Experimental results

[measured] PbTe (Fm-3m, NaCl type, 298 K): bulk modulus = 41.1 GPa
[measured] Cr2AlC (211 MAX phase): bulk modulus = 165 GPa
[measured] NbC0.97 (ceramic, hot-pressed, corrected to zero porosity, 298 K): bulk modulus = 268 GPa
[measured] Mg (hexagonal): bulk modulus = 34.6 GPa
[measured] RbI (Pm-3m, CsCl structure, high-pressure phase, equation-of-state fit extrapolated to zero pressure): bulk modulus = 10.1 GPa
[measured] Cu (isothermal, 240 K): bulk modulus = 135.6 GPa
[measured] CaSnO3 (Pnma, GdFeO3-type perovskite, isothermal, from high-pressure compression): bulk modulus = 163 GPa
[measured] InSb (F-43m, zincblende): bulk modulus = 46.5 GPa
[measured] Sr (0 K): bulk modulus = 12.4 GPa
[measured] NiF2 (isothermal, 298 K): bulk modulus = 119.75 GPa
[measured] MgSiO3 (Pbca, orthoenstatite, isothermal): bulk modulus = 102.8 GPa
[measured] PbHfO3 (orthorhombic perovskite): bulk modulus = 142 GPa
[measured] Cr2GeC (MAX 211): bulk modulus = 169 GPa
[measured] V (bcc): bulk modulus = 155 GPa
[measured] CsI: bulk modulus = 12.5 GPa
[measured] TiO2 (adiabatic): bulk modulus = 214 GPa